{"formula": "Tl3Pb (cubic)", "source": "experimental", "unit cell": "a = 4.88 Å"}
{"formula": "Ti2FeRuRh4B2 (P4/mbm, 298 K)", "source": "experimental", "unit cell": "a = 9.17 Å, c = 2.952 Å"}
{"formula": "LiNbO3 (R3c, congruent composition)", "source": "experimental", "unit cell": "a = 5.148 Å, c = 13.863 Å"}
{"formula": "Sr4V2O6Fe2As2 (42622 type)", "source": "experimental", "unit cell": "a = 3.93 Å, c = 15.673 Å"}
{"formula": "PH4I (PbO type)", "source": "experimental", "unit cell": "a = 6.35 Å, c = 4.64 Å"}
{"formula": "VO1.23 (Fm-3m, NaCl type)", "source": "experimental", "unit cell": "a = 4.133 Å"}
{"formula": "XeF2 (body-centered tetragonal)", "source": "experimental", "unit cell": "a = 4.32 Å, c = 6.99 Å"}
{"formula": "Ni21P6Sn2 (Fm-3m, powder, T2, C6Cr23 type)", "source": "experimental", "unit cell": "a = 11.117 Å"}
{"formula": "Li3Sc2(PO4)3 (Pcan setting, 573 K)", "source": "experimental", "unit cell": "a = 8.828 Å, b = 12.399 Å, c = 8.823 Å"}
{"formula": "Ga0.96Mn0.04As (film, as-grown MBE, As2/Ga flux ratio 9, with As antisites and Mn interstitials)", "source": "experimental", "unit cell": "a = 5.663 Å"}
{"formula": "Ce0.39Nd0.61OBiS2", "source": "experimental", "unit cell": "c = 13.62 Å"}
{"formula": "Pr9O16 (triclinic)", "source": "experimental", "unit cell": "a = 6.5 Å, b = 8.4 Å, c = 6.5 Å"}
{"formula": "Cu2O (cuprite)", "source": "experimental", "unit cell": "a = 4.269 Å"}
{"formula": "Pd5As2 (common to all polytypes)", "source": "experimental", "unit cell": "a = 7.31 Å"}
{"formula": "Fe4Nb4Si7 (Zr4Co4Ge7 type)", "source": "experimental", "unit cell": "a = 12.652 Å, c = 4.981 Å"}
{"formula": "Sc2Si2O7 (thortveitite)", "source": "experimental", "unit cell": "a = 6.54 Å, b = 8.52 Å, c = 4.67 Å"}
{"formula": "Al2SiO5 (andalusite, natural, Mn-free)", "source": "experimental", "unit cell": "a = 7.796 Å, b = 7.897 Å, c = 5.557 Å"}
{"formula": "Cu0.5Ag2.3Pb0.4Bi6.8S12 (benjaminite)", "source": "experimental", "unit cell": "a = 13.3 Å, b = 4.07 Å, c = 20.21 Å"}
{"formula": "BiMnO3 (pseudo-triclinic perovskite, pseudo-triclinic perovskite subcell)", "source": "experimental", "unit cell": "a = 3.935 Å, b = 3.989 Å, c = 3.935 Å"}
{"formula": "Al30Mg40Zn30 (RT-type 1/1-1/1-1/1 approximant)", "source": "experimental", "unit cell": "a = 14.355 Å"}
{"formula": "Pb5Bi6Se14 (monoclinic)", "source": "experimental", "unit cell": "c = 21.569 Å"}
{"formula": "Ag0.9284Ge0.0716 (α solid solution)", "source": "experimental", "unit cell": "a = 4.087 Å"}
{"formula": "Zn (P63/mmc, hcp, 293 K)", "source": "experimental", "unit cell": "a = 2.659 Å, c = 4.936 Å"}
{"formula": "PdSe2 (orthorhombic)", "source": "experimental", "unit cell": "a = 5.74 Å, b = 5.87 Å, c = 7.69 Å"}
{"formula": "Rb2KMoF6 (Fm-3m, powder, elpasolite)", "source": "experimental", "unit cell": "a = 8.91 Å"}
{"formula": "V3Pt (Pm-3n, Cr3Si type)", "source": "experimental", "unit cell": "a = 4.808 Å"}
{"formula": "Cs0.5(H3O)0.5Ti2B(PO4)4 (tetragonal)", "source": "experimental", "unit cell": "a = 6.315 Å, c = 16.479 Å"}
{"formula": "NdB9O13(OH)4(H2O)", "source": "experimental", "unit cell": "a = 9.881 Å, b = 16.7 Å, c = 7.719 Å"}
{"formula": "Ca7Sb12O36F2 (cubic KSbO3 type)", "source": "experimental", "unit cell": "a = 9.245 Å"}
{"formula": "EuCdGeSe4", "source": "experimental", "unit cell": "a = 10.752 Å, b = 10.627 Å"}
{"formula": "RbCl (Fm-3m, rock salt, 298 K)", "source": "experimental", "unit cell": "a = 6.54 Å"}
{"formula": "NH4HCO3 (orthorhombic)", "source": "experimental", "unit cell": "a = 7.22 Å, b = 10.672 Å, c = 8.719 Å"}